{"formula": "ZrC", "source": "experimental", "density [g/cm³]": 6.6}
{"formula": "Na0.91Ca0.09Al1.09Si2.91O8 (plagioclase, twinned natural crystal, treated as monoclinic)", "source": "experimental", "density [g/cm³]": 2.6}
{"formula": "CaCO3 (R-3c, calcite, at STP)", "source": "experimental", "density [g/cm³]": 2.7}
{"formula": "Mo2C", "source": "experimental", "density [g/cm³]": 8.8}
{"formula": "TiO2 (Pbca, brookite, listed as specific gravity)", "source": "experimental", "density [g/cm³]": 4.1}
{"formula": "Fe4SiO5(OH)4 (Cm, cronstedtite, calculated from unit cell)", "source": "experimental", "density [g/cm³]": 3.6}
{"formula": "BeO (ceramic, 99.5% BeO)", "source": "experimental", "density [g/cm³]": 2.9}
{"formula": "K2Mo2O7(H2O) (P-1, triclinic, directly measured density)", "source": "experimental", "density [g/cm³]": 3.2}
{"formula": "SiO2 (quartz, twinned vein quartz, unheated, 298 K)", "source": "experimental", "density [g/cm³]": 2.7}
{"formula": "Be (P63/mmc, hcp, theoretical (X-ray) density, 298 K)", "source": "experimental", "density [g/cm³]": 1.8}
{"formula": "CuCl", "source": "experimental", "density [g/cm³]": 4.2}
{"formula": "BaS (Fm-3m, NaCl type)", "source": "experimental", "density [g/cm³]": 4.2}
{"formula": "Pd3Pb2S2 (laflammeite, monoclinic, natural mineral, calculated from X-ray cell)", "source": "experimental", "density [g/cm³]": 9.4}
{"formula": "CaPtF6 (R-3, powder, LiSbF6 type)", "source": "experimental", "density [g/cm³]": 4.9}
{"formula": "CaB2Si2O8 (Pnma, danburite, specific gravity of natural gem)", "source": "experimental", "density [g/cm³]": 3}
{"formula": "Rb2ZnSn3S8 (α, triclinic, calculated from X-ray cell)", "source": "experimental", "density [g/cm³]": 3.5}
{"formula": "Ca7(PO4)2(SiO4)2 (nagelschmidtite)", "source": "experimental", "density [g/cm³]": 3}
{"formula": "Na0.4Ca0.6Al1.6Si2.4O8 (labradorite, from specific gravity)", "source": "experimental", "density [g/cm³]": 2.7}
{"formula": "Mg3Si2O5(OH)4 (Cm, lizardite, calculated from X-ray cell)", "source": "experimental", "density [g/cm³]": 2.6}
{"formula": "Na2SO3(H2O)7", "source": "experimental", "density [g/cm³]": 1.6}
{"formula": "NaBrO3", "source": "experimental", "density [g/cm³]": 3.3}
{"formula": "Al2Si4O10(OH)2 (C2/c, pyrophyllite, calculated from lattice constants)", "source": "experimental", "density [g/cm³]": 2.8}
{"formula": "SiO2 (amorphous, film, CVD from TEOS at 700 °C)", "source": "experimental", "density [g/cm³]": 2.2}
{"formula": "Pb3O4 (P42/mbc, minium, 298 K)", "source": "experimental", "density [g/cm³]": 8.9}
{"formula": "Pb (99.93% Pb, 0.08% Cu)", "source": "experimental", "density [g/cm³]": 11}
{"formula": "Na3AlF6 (cryolite)", "source": "experimental", "density [g/cm³]": 3}
{"formula": "NH3 (solid, 195 K)", "source": "experimental", "density [g/cm³]": 0.81}
{"formula": "NiPtCl6(H2O)6", "source": "experimental", "density [g/cm³]": 2.8}
{"formula": "Mn3Al2(SiO4)3 (spessartine)", "source": "experimental", "density [g/cm³]": 4.2}
{"formula": "K2Mg2(SO4)3 (P213, langbeinite, calculated from X-ray cell)", "source": "experimental", "density [g/cm³]": 2.8}
{"formula": "Ca(BrO3)2(H2O) (298 K)", "source": "experimental", "density [g/cm³]": 3.3}
{"formula": "Sc5Si3", "source": "experimental", "density [g/cm³]": 3.3}